formula	shear modulus (lab-measured) [GPa]
Al (99.996% purity)	26.67